{"formula": "Ca5(CrO4)3OH (apatite)", "source": "lab-measured", "unit cell": "a = 9.68 Å, c = 7.01 Å"}
{"formula": "LaRh2As2 (tetragonal)", "source": "lab-measured", "unit cell": "a = 4.32 Å, c = 9.86 Å"}
{"formula": "Cu2HgGeS4 (orthorhombic, high-temperature modification)", "source": "lab-measured", "unit cell": "a = 7.68 Å"}
{"formula": "Tb2Fe14BH4.3 (P42/mnm, 298 K)", "source": "lab-measured", "unit cell": "a = 8.86 Å, c = 12.14 Å"}